Bandgap
- Li3AlN2: 4.4 eV
- LiBiO3: 1.63 eV